Experimental results

formula, source, formation enthalpy [kJ/mol]
NbO (298 K), lab-measured, -418.2